Measured properties

Task: give the experimental result for Gd3Sc2Ga3O12 (Cr-doped).
Answer: linear thermal expansion coefficient 7.4 10⁻⁶/K

Task: give the experimental result for Nd3S4.
Answer: linear thermal expansion coefficient 14 10⁻⁶/K

Task: give the experimental result for Dy (polycrystal, recommended, calculated from single-crystal expansion data, 293 K).
Answer: linear thermal expansion coefficient 9.6 10⁻⁶/K

Task: give the experimental result for Zr0.5Nb0.5C (cubic, 300 to 700 K).
Answer: linear thermal expansion coefficient 5.9 10⁻⁶/K

Q: What linear thermal expansion coefficient has been measured for Be (293 to 473 K)?
A: 13 10⁻⁶/K.

Q: What linear thermal expansion coefficient has been measured for W (certified reference material, 300 K)?
A: 4.4 10⁻⁶/K.

Task: give the experimental result for CsI (Pm-3m, 300 K).
Answer: linear thermal expansion coefficient 49 10⁻⁶/K

Task: give the experimental result for SiO2 (α-quartz, along a).
Answer: linear thermal expansion coefficient 13 10⁻⁶/K

Task: give the experimental result for Al2O3 (ceramic, sintered, density 3.93 g/cm3).
Answer: linear thermal expansion coefficient 7.8 10⁻⁶/K

Task: give the experimental result for Co (hcp, 300 K).
Answer: linear thermal expansion coefficient 14 10⁻⁶/K

Task: give the experimental result for Ca (Fm-3m, α, fcc, average over range, 273 to 673 K).
Answer: linear thermal expansion coefficient 22 10⁻⁶/K

Q: What linear thermal expansion coefficient has been measured for Si3N4 (crucible material)?
A: 3.2 10⁻⁶/K.

Task: give the experimental result for Al2O3 (ceramic, 99% pure, density 3.83 g/cm3, 298 to 473 K).
Answer: linear thermal expansion coefficient 6.3 10⁻⁶/K

Task: give the experimental result for CaF2 (polycrystal, Irtran 3, 298 to 573 K).
Answer: linear thermal expansion coefficient 20 10⁻⁶/K

Q: What linear thermal expansion coefficient has been measured for Cu (linear coefficient at 0 C, 273 K)?
A: 16 10⁻⁶/K.

Task: give the experimental result for CdHg(SCN)4 (in the basal plane, 298 to 473 K).
Answer: linear thermal expansion coefficient -19 10⁻⁶/K